Experimental results

- NaF (Fm-3m, rock salt, from stiffness constants): bulk modulus (experimental) 49.4 GPa
- Zn2Si2O6 (C2/c, clinopyroxene HT-C2/c): bulk modulus (experimental) 75 GPa
- Sc (polycrystal, 298 K): bulk modulus (experimental) 56 GPa
- O2 (solid, 7 K): bulk modulus (experimental) 3.6 GPa
- Ru (P63/mmc, hcp): bulk modulus (experimental) 321 GPa
- LiPO3 (amorphous, 293 K): bulk modulus (experimental) 35.1 GPa
- SiC (cubic): bulk modulus (experimental) 225 GPa
- MnTiO3 (perovskite (MnTiO3-III), isothermal, high-pressure phase, extrapolated to zero pressure, K' assumed 4): bulk modulus (experimental) 227 GPa
- SiO2 (quartz, isothermal): bulk modulus (experimental) 37.5 GPa
- La: bulk modulus (experimental) 28 GPa
- NaCl (isothermal, converted from adiabatic, 449 K): bulk modulus (experimental) 21.59 GPa
- Mg1.89Si0.97H0.33O4 (Fd-3m, hydrous ringwoodite, adiabatic, aggregate average): bulk modulus (experimental) 155 GPa
- MnF2 (P42/mnm, rutile, adiabatic, Hill average from single-crystal elastic constants, 298 K): bulk modulus (experimental) 87.99 GPa
- TiC (Fm-3m, rock salt, from stiffness constants): bulk modulus (experimental) 242 GPa
- NaCl (Fm-3m, halite, adiabatic, 298 K): bulk modulus (experimental) 24.9 GPa
- BaFBr: bulk modulus (experimental) 38 GPa
- NaMgF3 (perovskite (orthorhombic), adiabatic, 298 K): bulk modulus (experimental) 75.7 GPa
- CaMgSi2O6 (clinopyroxene, 298 K): bulk modulus (experimental) 113.5 GPa
- Ti (isothermal, 500 K): bulk modulus (experimental) 103 GPa
- Pd (cubic, 298 K): bulk modulus (experimental) 193.06 GPa
- LiI (Fm-3m, rock-salt): bulk modulus (experimental) 17.2 GPa
- LiBr: bulk modulus (experimental) 24.7 GPa
- MgAl2O4 (adiabatic, isotropic average from single-crystal moduli, 500 K): bulk modulus (experimental) 203.9 GPa
- Mg0.95Si0.95Al0.1O3 (perovskite, 5 mol% Al2O3, second-order Birch-Murnaghan fit, K'=4, 298 K): bulk modulus (experimental) 257 GPa